Reported measurements

[experimental] Si0.86H0.14 (amorphous, film, a-Si:H, E04 (absorption coefficient 1e4 cm-1), sputtered at 200 C, optical absorption): optical gap = 2.1 eV